| composition | Young's modulus [GPa], measured |
|---|---|
| Au (Fm-3m, fcc, annealed at 1173 K, 293 K) | 77 |